composition & method & unit cell \\
\hline
Nd2O3 (cubic) & experiment & a = 11.05 Å \\
BaHf0.8Y0.2O3 (cubic perovskite, oxygen-deficient O3-y, 298 K) & experiment & a = 4.184 Å \\
FeSO4 (orthorhombic) & experiment & a = 6.59 Å, b = 7.975 Å, c = 5.225 Å \\
N2 (Pa-3, α, 20 K) & experiment & a = 5.661 Å \\
Bi24Fe2O39 (tetragonal) & experiment & a = 8.633 Å, c = 9.605 Å \\
Tl2GeS3 (triclinic, alternative triclinic cell setting) & experiment & a = 8.06 Å, b = 12.7 Å, c = 6.76 Å \\
SrRuO3 & experiment & a = 5.56 Å, b = 7.87 Å, c = 5.55 Å \\
Hg3S2Cl2 (γ (kenhsuite), orthorhombic, metastable phase) & experiment & b = 16.843 Å \\
NdB6 (polycrystal) & experiment & a = 4.125 Å \\
Na4Cs2P6O18(H2O)6 & experiment & a = 7.653 Å, c = 8.74 Å \\
FeCr2O4 (Fd-3m, cubic spinel, 298 K) & experiment & a = 8.377 Å \\
Sr(NO3)2 (Pa-3, G2_1 type) & experiment & a = 7.83 Å \\
RbCuZnS2 (tetragonal) & experiment & a = 3.96 Å \\
C (P63/mmc, graphite, undoped, well-annealed natural graphite) & experiment & a = 2.461 Å, c = 6.709 Å \\
PuF3 (P63/mmc) & experiment & a = 4.095 Å, c = 7.255 Å \\
AsI3 (R-3, DO5) & experiment & a = 7.19 Å, c = 21.38 Å \\